Researchers measured LiTaO3 (trigonal, 293 K) and found that its elastic constant C44 is 94.3 GPa.
When NaAl11O17 (beta alumina) is measured, the elastic constant C44 is 50 GPa.
When NH4Cl (Pm-3m, CsCl type, at 10 MHz, 300 K) is measured, the elastic constant C44 is 8.875 GPa.
When Zr (298 K) is measured, the elastic constant C44 is 32 GPa.
When Ag (298 K) is measured, the elastic constant C44 is 45.4 GPa.
Researchers measured CdS (P63mc, B4 (α-ZnS type), 300 K) and found that its elastic constant C44 is 14.58 GPa.
When LiF (100 K) is measured, the elastic constant C44 is 63.75 GPa.
When LiIO3 (α, constant electric field) is measured, the elastic constant C44 is 18 GPa.
When W is measured, the elastic constant C44 is 160.6 GPa.
Researchers measured Ti0.72V0.28 (Im-3m, bcc, 300 K) and found that its elastic constant C44 is 39.8 GPa.
Researchers measured Ge (high purity, 273 K) and found that its elastic constant C44 is 67.25 GPa.
When Fe (298 K) is measured, the elastic constant C44 is 115 GPa.
Researchers measured MgO (Fm-3m, periclase, 573 K) and found that its elastic constant C44 is 153.4 GPa.
When Si is measured, the elastic constant C44 is 79.8 GPa.
Researchers measured Na (Im-3m, bcc, adiabatic, 299 K) and found that its elastic constant C44 is 4.34 GPa.
Researchers measured Co79Al10W11 (Pm-3m, L12, 5 K) and found that its elastic constant C44 is 162 GPa.